Values from experiment

Experiments find that PbF2 (Fm-3m, fluorite, from Hill average velocities, elastic, 300 K) has a Debye temperature of 221.2 K.

Experiment gives Cu (from elastic constants at absolute zero, elastic, 0 K) a Debye temperature of 344 K.

Experiments find that LiTaO3 (trigonal, Hill average of single-crystal elastic constants, elastic, 298 K) has a Debye temperature of 527.6 K.

Experiment gives LaNiCu4 (polycrystal, Haucke compound, calorimetric) a Debye temperature of 295 K.

Experiment gives Mo (bcc, derived from measured phonon spectrum, 296 K) a Debye temperature of 376 K.

Experiments find that Fe (Im-3m, α, diffraction) has a Debye temperature of 420 K.

Experiments find that Zn (fit to specific heat near half the Debye temperature, calorimetric) has a Debye temperature of 235 K.

Experiment gives W a Debye temperature of 305 K.

Experiment gives NH4Cl (Pm-3m, CsCl type, calorimetric) a Debye temperature of 285 K.

Experiment gives C (Fd-3m, diamond, low-temperature limit, calorimetric) a Debye temperature of 2219 K.

Experiment gives Cl2 (solid, from low-temperature heat capacity, calorimetric) a Debye temperature of 115 K.

Experiment gives Ti (fitted from about one third of Debye temperature up to it, resistivity) a Debye temperature of 342 K.

Experiment gives KC8 (effective value for K atom vibrations only, stage 1 graphite intercalation compound, for K, along c) a Debye temperature of 378 K.

Experiment gives Ge (Fd-3m, diamond) a Debye temperature of 363 K.

Experiments find that YBa2Cu3O7 (ceramic, orthorhombic, oxygen-deficient O7-x, x not stated; from T^3 term below 10 K, calorimetric) has a Debye temperature of 384 K.

Experiments find that Mg2Sn (300 K) has a Debye temperature of 240 K.

Experiment gives ZnO (hexagonal) a Debye temperature of 416 K.

Experiment gives Au (zero-temperature value, extrapolated from 4 K, elastic) a Debye temperature of 161.74 K.

Experiment gives Y3Fe5O12 (Ia-3d, garnet, from room-temperature elastic constants, elastic, 293 K) a Debye temperature of 567 K.

Experiments find that Kr (solid, from heat capacity at T near half the Debye temperature, calorimetric) has a Debye temperature of 60 K.

Experiment gives BeO (P63mc, bromellite) a Debye temperature of 1280 K.

Experiment gives CoSi (P213, B20, elastic) a Debye temperature of 625 K.

Experiments find that Au (best overall fit to heat capacity data, calorimetric) has a Debye temperature of 165 K.

Experiment gives AgCl (cubic) a Debye temperature of 161 K.